Values from experiment

formula	density (measured) [g/cm³]
Sr(Zn0.33Nb0.67)O3 (perovskite-type)	5.667
RbMnCl3(H2O)2 (Pcca, α)	2.62
Ba(ClO4)2(H2O)3 (P63/m)	2.87
Cs2Sn4Se9(H2O)1 (orthorhombic)	4.542
PbO (red, 298 K)	9.36
Rb2ZnSn3S8 (β, cubic, calculated from X-ray cell)	3.562
Ni0.728Fe0.3Si1.951 (ξ)	4.91
FeTiO3 (ilmenite, specific gravity)	4.5
MnUO4 (Imma)	7.54
CaCl2(H2O)6 (288 to 298 K)	1.68
Ca2Al2O5(H2O)8	1.95
LiAlSi4O10 (petalite)	2.4